| formula | Abbe number, lab-measured |
|---|---|
| SiO2 (quartz, greatest principal value) | 69.4 |
| SiO2 (amorphous, vitreous silica, synthetic fused silica) | 67.7 |
| NaCl | 42.8 |
| SiO2 (amorphous, fused quartz) | 67.9 |
| CaF2 | 95.23 |
| SiO2 (amorphous, fused silica, dry, dried soot, Type IIIb) | 68.2 |
| SiO2 (amorphous, fused silica, flame fused quartz, Type II) | 67.6 |
| NaF (Fm-3m, rocksalt) | 88.277 |